As measured, NbBe12 (polycrystal, 300 to 922 K) is found to have a linear thermal expansion coefficient of 13.5 10⁻⁶/K.
As measured, Ce0.5Er0.5O1.75 (Fm-3m, fluorite, 293 to 1473 K) is found to have a linear thermal expansion coefficient of 12.29 10⁻⁶/K.
As measured, Mo (1000 K) is found to have a linear thermal expansion coefficient of 6.2 10⁻⁶/K.
TiO1.97 (tetragonal, oxygen-deficient, along a) was studied experimentally, and its linear thermal expansion coefficient equals 6.8 10⁻⁶/K.
CdTe (negative minimum of expansion, 28 K) was studied experimentally, and its linear thermal expansion coefficient equals -3.3 10⁻⁶/K.
Ti (α, 273 to 373 K) was studied experimentally, and its linear thermal expansion coefficient equals 8.4 10⁻⁶/K.
VSi2 (1043 to 1343 K) was studied experimentally, and its linear thermal expansion coefficient equals 14.65 10⁻⁶/K.
As measured, SiO2 (α-quartz, average over axes, approximate, 298 K) is found to have a linear thermal expansion coefficient of 12 10⁻⁶/K.
Fe0.75Pt0.25 (298 K) was studied experimentally, and its linear thermal expansion coefficient equals -30 10⁻⁶/K.
Se (amorphous, 100 K) was studied experimentally, and its linear thermal expansion coefficient equals 34 10⁻⁶/K.
MgSiO3 (Pbca, enstatite, 573 to 973 K) was studied experimentally, and its linear thermal expansion coefficient equals 12 10⁻⁶/K.
As measured, SiC (F-43m, ceramic, 3C, 300 K) is found to have a linear thermal expansion coefficient of 2.47 10⁻⁶/K.
ZrSiO4 (ceramic) was studied experimentally, and its linear thermal expansion coefficient equals 3 10⁻⁶/K.
NH4Br (solid, 394.7 K) was studied experimentally, and its linear thermal expansion coefficient equals 96.52 10⁻⁶/K.
As measured, RbBr (80 K) is found to have a linear thermal expansion coefficient of 27.2 10⁻⁶/K.
As measured, Pu (I4/mmm, δ′, body-centered tetragonal (tI2), phase stable 457 to 479 C) is found to have a linear thermal expansion coefficient of -65.6 10⁻⁶/K.
As measured, Mn0.110Ag0.890 (772 K) is found to have a linear thermal expansion coefficient of 22.67 10⁻⁶/K.
ZrSiO4 (ceramic) was studied experimentally, and its linear thermal expansion coefficient equals 4.8 10⁻⁶/K.
As measured, Cr3C2 (ceramic, orthorhombic) is found to have a linear thermal expansion coefficient of 9.8 10⁻⁶/K.
ZrSiO4 (I41/amd, zircon, in the basal plane, 293 K) was studied experimentally, and its linear thermal expansion coefficient equals 4 10⁻⁶/K.
As measured, MgO (300 K) is found to have a linear thermal expansion coefficient of 11.2 10⁻⁶/K.
CaY4(SiO4)3O (apatite, along a, 298 to 1163 K) was studied experimentally, and its linear thermal expansion coefficient equals 8.2 10⁻⁶/K.
Cd (100 K) was studied experimentally, and its linear thermal expansion coefficient equals 26.9 10⁻⁶/K.
As measured, ZrSiO4 is found to have a linear thermal expansion coefficient of 4.2 10⁻⁶/K.